Measured properties

Na3.9Eu0.6P0.3Si2.7O9 (ceramic, N5-type (Na5YSi4O12 type), grain conductivity in glass-ceramic, for Na) | measured | activation energy of ionic conduction 24.4 kJ/mol
Li10Ge0.5Si0.5P2S12 (Li10GeP2S12 type, for Li) | measured | activation energy of ionic conduction 26 kJ/mol
Na3.9Sm0.6P0.3Si2.7O9 (ceramic, N5-type (Na5YSi4O12 type), grain conductivity in glass-ceramic, for Na) | measured | activation energy of ionic conduction 20.9 kJ/mol
La9.67Si5AlO26 (P63, ceramic, apatite, 97.4% dense, for O) | measured | activation energy of ionic conduction 67 kJ/mol
Rb4Cu16I7Cl13 (cubic, for Cu) | measured | activation energy of ionic conduction 7 kJ/mol
Li8SiN4 (tetragonal, for Li) | measured | activation energy of ionic conduction 46 kJ/mol
LiCl (extrinsic, for Li, 303 to 623 K) | measured | activation energy of ionic conduction 55 kJ/mol
Li0.45La0.85ScO3 (Pnma, ceramic, orthorhombic perovskite, total conductivity (bulk plus grain boundary), nominal composition, for Li) | measured | activation energy of ionic conduction 61 kJ/mol
LiSbO3 (film, (011)-oriented sol-gel film, low-temperature region, for Li, 603 to 693 K) | measured | activation energy of ionic conduction 83.5 kJ/mol
Ag2S (II, for Ag) | measured | activation energy of ionic conduction 5.8 kJ/mol
Li0.18La0.61TiO3 (polycrystal, for Li, 373 to 523 K) | measured | activation energy of ionic conduction 25 kJ/mol
Zr0.9Yb0.2O2.1 (10 mol% Yb2O3, for O) | measured | activation energy of ionic conduction 82 kJ/mol
KAlSi3O8 (powder, microcline, cold-pressed powder, 10 kHz, K-exchanged, ionic mechanism favoured but not proven, 673 to 1173 K) | measured | activation energy of ionic conduction 77 kJ/mol
Al2(WO4)3 (Sc2(WO4)3 type, for Al) | measured | activation energy of ionic conduction 65.8 kJ/mol
Li3.25Ge0.25P0.75S4 (polycrystal, for Li) | measured | activation energy of ionic conduction 20 kJ/mol
RbAg4I5 (for Ag) | measured | activation energy of ionic conduction 7.1 kJ/mol
La0.6Sr1.4LiH1.6O2 (approximate value, for H) | measured | activation energy of ionic conduction 68.4 kJ/mol
(ZrO2)0.897(Sc2O3)0.103 (ceramic, cubic, for O) | measured | activation energy of ionic conduction 57 kJ/mol
Li3.25Ge0.25P0.75S4 (for Li) | measured | activation energy of ionic conduction 20.2 kJ/mol
Na4TiP2O9 (ceramic, above 290 C, for Na) | measured | activation energy of ionic conduction 30 kJ/mol